Measured properties

(NH4)2SO4 by measurement -> elastic constant C22 29.7 GPa
Mg1.84Fe0.16SiO4 (olivine, 298 K) by measurement -> elastic constant C22 192 GPa
KNbO3 (orthorhombic, constant electric field, 298 K) by measurement -> elastic constant C22 273 GPa
NH4LiSO4 (295.15 K) by measurement -> elastic constant C22 44.22 GPa
MgSiO3 (enstatite, orthorhombic, adiabatic, 298 K) by measurement -> elastic constant C22 178 GPa
ScAlO3 (orthorhombic perovskite, orthorhombic axes, Pbnm setting) by measurement -> elastic constant C22 420 GPa
(NH4)2BeF4 (290 K) by measurement -> elastic constant C22 23.77 GPa
Al4SiO8 (mullite, 298 K) by measurement -> elastic constant C22 232.9 GPa
FeSiO3 (ferrosilite (orthorhombic pyroxene), 298 K) by measurement -> elastic constant C22 136 GPa
U (α, 293 K) by measurement -> elastic constant C22 199 GPa
Ni2SiO4 (olivine, 298 K) by measurement -> elastic constant C22 238 GPa
KY(WO4)2 (dielectric axes frame, X=Nm, Y=Ng, Z=Np) by measurement -> elastic constant C22 150.6 GPa